Bandgap
- CeAl₂Ga₂: 0 eV
- LuAl₃: 0 eV
- AlAs: 2.16 eV
- Al₂₃O₂₇N₅: 6.2 eV